Reported measurements

In the laboratory, GaAs (F-43m, zincblende, heavy holes, 300 K) shows a hole mass of 0.53 m_e.